Experiments find that Th (alpha, for N, 1173 to 1763 K) has an activation energy of diffusion of 94.1 kJ/mol.
Experiments find that CdAu (for Cd, 573 to 863 K) has an activation energy of diffusion of 118 kJ/mol.
Experiment gives Hf (α (hexagonal), for Hf, in the basal plane, 1538 to 1883 K) an activation energy of diffusion of 348.3 kJ/mol.
Experiment gives Ni (fcc, first term of two-exponential fit, for Ni) an activation energy of diffusion of 278 kJ/mol.
Experiment gives Ag (for O) an activation energy of diffusion of 46 kJ/mol.
Experiment gives Cr0.98Nb0.02 (interdiffusion, for Cr-Nb, 1373 to 1897 K) an activation energy of diffusion of 409.9 kJ/mol.
Experiments find that InAs (for Au, 900 to 1200 K) has an activation energy of diffusion of 62.8 kJ/mol.
Experiments find that Ti (β, chemical diffusion, dilute solute, for C, 1613 to 1873 K) has an activation energy of diffusion of 94.6 kJ/mol.
Experiment gives Al2O3 (R-3c, corundum, representative literature value, for Al, along c) an activation energy of diffusion of 500 kJ/mol.
Experiment gives KAl3Si3O10(OH)2 (muscovite, for Ar) an activation energy of diffusion of 183 kJ/mol.
Experiment gives Fe (for H, 1173 to 1623 K) an activation energy of diffusion of 49.9 kJ/mol.
Experiments find that Zr (β, chemical diffusion, for H, 1143 to 1373 K) has an activation energy of diffusion of 35.6 kJ/mol.
Experiment gives Ti (for Zr, 1193 to 1773 K) an activation energy of diffusion of 148.2 kJ/mol.
Experiments find that InP (for Cd, 1000 to 1200 K) has an activation energy of diffusion of 70 kJ/mol.
Experiments find that Hf (polycrystal, β, host contains 3 wt.% Zr, for N, 2103 to 2383 K) has an activation energy of diffusion of 124.3 kJ/mol.
Experiments find that Pb (dilute, for Au) has an activation energy of diffusion of 39.1 kJ/mol.
Experiments find that Fe0.9947V0.0053 (polycrystal, γ, for Fe, 1373 to 1573 K) has an activation energy of diffusion of 288.5 kJ/mol.
Experiments find that PbO (litharge, nominally dry, for O) has an activation energy of diffusion of 95 kJ/mol.
Experiments find that MgO (for Mn, 1573 to 1973 K) has an activation energy of diffusion of 116.79 kJ/mol.
Experiment gives Cd (for Hg, in the basal plane, 423 to 573 K) an activation energy of diffusion of 78.6 kJ/mol.
Experiment gives Fe0.9044Ni0.0956 (polycrystal, for Ni, 1193 to 1513 K) an activation energy of diffusion of 243.2 kJ/mol.
Experiments find that Mg (P63/mmc, hcp (A3), for Mg, in the basal plane, 775 to 906 K) has an activation energy of diffusion of 138.2 kJ/mol.
Experiment gives Fe (γ, for Mn, 1193 to 1553 K) an activation energy of diffusion of 262 kJ/mol.
Experiments find that Fe (α, paramagnetic Q; ferromagnetic Q(1+0.156s^2), for Fe, 766 to 1148 K) has an activation energy of diffusion of 251 kJ/mol.
Experiments find that Fe0.851Ni0.149 (polycrystal, for W) has an activation energy of diffusion of 286.4 kJ/mol.
Experiment gives Th (α, for Th, 1400 to 1700 K) an activation energy of diffusion of 350 kJ/mol.
Experiment gives Fe0.985Mo0.015 (for Fe, 973 to 1163 K) an activation energy of diffusion of 312.3 kJ/mol.
Experiments find that Ag0.869Cd0.131 (for Cd, 795 to 1140 K) has an activation energy of diffusion of 161.65 kJ/mol.
Experiment gives Zn (for Ag, 544 to 686 K) an activation energy of diffusion of 108.9 kJ/mol.
Experiment gives Li (first of two exponential terms, 6Li tracer, for Li, 220 to 454 K) an activation energy of diffusion of 53 kJ/mol.
Experiments find that UO2 (Fm-3m, fluorite, volume diffusion, approximate value, for U) has an activation energy of diffusion of 540 kJ/mol.
Experiments find that Ag (for Tl, 918 to 1073 K) has an activation energy of diffusion of 158.5 kJ/mol.